Experiments find that Co2CrAl (Pm-3m, film, B2, epitaxial (001) on MgO) has a resistivity of 180 μΩ cm.

Experiment gives Hf (298 K) a resistivity of 34 μΩ cm.

Experiments find that Fe (α, bcc) has a resistivity of 10 μΩ cm.

Experiment gives V (bcc, recommended, pure, corrected for thermal expansion, 300 K) a resistivity of 20 μΩ cm.

Experiments find that Ir (600 K) has a resistivity of 11 μΩ cm.

Experiment gives TiC (Fm-3m, NaCl type) a resistivity of 50 μΩ cm.

Experiment gives Pb2Ru2O6.5 (ceramic, pyrochlore, electrical conductivity, solid-state synthesis, 298 K) a resistivity of 468 μΩ cm.

Experiments find that Ni (300 K) has a resistivity of 7 μΩ cm.

Experiments find that V6C5 (approximate, just below ordering transition, 1543 K) has a resistivity of 146 μΩ cm.

Experiment gives NaCo2O4 (γ, approximate, Na content 1.0-1.2 by EDX, in the basal plane, 300 K) a resistivity of 300 μΩ cm.

Experiment gives Pt (293 K) a resistivity of 11 μΩ cm.

Experiments find that Mg (conductivity, 292 K) has a resistivity of 4.8 μΩ cm.

Experiment gives Nb3Sn (273 K) a resistivity of 80 μΩ cm.

Experiment gives C (graphite, electrical conductivity, in the basal plane) a resistivity of 40 μΩ cm.

Experiment gives Ag (conductivity, dc, 298 K) a resistivity of 1.6 μΩ cm.

Experiment gives Cu6Sn5 (η, 298 K) a resistivity of 18 μΩ cm.

Experiment gives La1.7Sr0.3CuO4 (overdoped, not superconducting, low-temperature value, along c) a resistivity of 2000 μΩ cm.

Experiments find that Mn (α, 273 K) has a resistivity of 137 μΩ cm.

Experiment gives CuAl2 (θ, body-centred tetragonal, 293 K) a resistivity of 7 μΩ cm.

Experiments find that Pt (polycrystal, 573.2 K) has a resistivity of 21 μΩ cm.

Experiments find that Pb (cold pressed, 195 K) has a resistivity of 14 μΩ cm.

Experiments find that Cu0.9940Pd0.0060 (400 K) has a resistivity of 2.9 μΩ cm.

Experiment gives Hf (maximum, near allotropic transition, 1775 K) a resistivity of 175 μΩ cm.

Experiment gives Fe (773 K) a resistivity of 53 μΩ cm.